- As2O3 (P21/c, claudetite): density (experimental) 4.15 g/cm³
- CsI (Pm-3m, CsCl structure): density (experimental) 4.525 g/cm³
- Ag5.6Hg1.2GeSe6 (γ-phase, orthorhombic, calculated from X-ray data): density (experimental) 7.172 g/cm³
- MoB (tetragonal): density (experimental) 8.77 g/cm³
- FeS2 (Pnnm, marcasite, specific gravity of mineral): density (experimental) 4.9 g/cm³
- Hg3Pb16Sb18S46 (marrucciite, monoclinic, calculated from X-ray cell): density (experimental) 6 g/cm³
- Nd (β, higher allotrope, not at 20 C): density (experimental) 6.8 g/cm³
- B (273 K): density (experimental) 2.32 g/cm³
- KMnGd3F12 (tetragonal): density (experimental) 6.97 g/cm³
- InSb (given as specific gravity): density (experimental) 5.78 g/cm³
- LiF (NaCl type): density (experimental) 2.64 g/cm³
- Tm (P63/mmc, hcp, 293 K): density (experimental) 9.31 g/cm³
- K2Ca(SO4)2(H2O) (syngenite, 298 K): density (experimental) 2.57 g/cm³
- Ag2S (acanthite, printed as specific gravity): density (experimental) 7.3 g/cm³
- Fe2SiO4 (Pnma, fayalite, initial density before shock): density (experimental) 4.39 g/cm³
- Ca2Mg(AsO4)2(H2O)2 (P-1, talmessite, measured specific gravity): density (experimental) 3.57 g/cm³
- Pu (293 K): density (experimental) 19.8 g/cm³
- Mg15Si11O27(OH)20 (ishkyldite (δ-chrysotile), specific gravity, natural fibrous mineral): density (experimental) 2.62 g/cm³
- PbFe(AsO4)(OH) (gabrielsonite, calculated from X-ray cell): density (experimental) 6.69 g/cm³
- SrF2 (laser host, lightly Yb-doped): density (experimental) 4.24 g/cm³
- Mg2PO4(OH) (holtedahlite): density (experimental) 2.94 g/cm³
- U (orthorhombic, theoretical density, 298 K): density (experimental) 19.05 g/cm³
- Mg3Si4O10(OH)2 (talc, specific gravity): density (experimental) 2.82 g/cm³
- PbWO4 (tetragonal): density (experimental) 8.23 g/cm³